Experimental results

[lab-measured] Cu2O (acceptor, ionisation enthalpy, for Cu vacancy): defect level above the valence band = 62.8 kJ/mol